Laboratory data

Researchers measured Ga (orthorhombic (mmm), along b, 298 K) and found that its resistivity is 7.5 μΩ cm. Researchers measured Cu0.140Ni0.860 (polycrystal, 293 K) and found that its resistivity is 23.35 μΩ cm. Researchers measured Cu (electrical conductivity, electrolytic copper) and found that its resistivity is 1.79 μΩ cm. When Cr3C2 is measured, the resistivity is 75 μΩ cm. When Ni0.78Cr0.22 (fcc, nominal 80/20 by weight, 298 K) is measured, the resistivity is 110 μΩ cm. When Mo (bcc, 298 K) is measured, the resistivity is 5.8 μΩ cm. When Bi2Sr2CaCu2O8 (in the basal plane, 100 K) is measured, the resistivity is 50 μΩ cm. When Ho is measured, the resistivity is 77 μΩ cm. When V (ideal, residual resistivity subtracted, 295 K) is measured, the resistivity is 19.9 μΩ cm. Researchers measured Co (293 K) and found that its resistivity is 5.81 μΩ cm. Researchers measured Fe (573.2 K) and found that its resistivity is 30.2 μΩ cm. Researchers measured Hf (polycrystal, 200 K) and found that its resistivity is 21 μΩ cm. Researchers measured C36Rb (stage 3 graphite intercalation compound, in the basal plane) and found that its resistivity is 6.67 μΩ cm. Researchers measured NbSi2 (film, co-sputtered thin film, 298 K) and found that its resistivity is 70 μΩ cm. When U is measured, the resistivity is 26.3 μΩ cm. When Sb (in the basal plane, 298 K) is measured, the resistivity is 42.6 μΩ cm.